Reported measurements

ZrO2 (monoclinic) | measured | unit cell a = 5.17 Å, b = 5.23 Å, c = 5.34 Å